composition, source, unit cell
"Nb3I8 (R-3m, β)", experimental, "a = 7.6 Å, c = 41.715 Å"
"Ti2NiH (Fd-3m, Ti2Ni type, 298 K)", experimental, a = 11.6 Å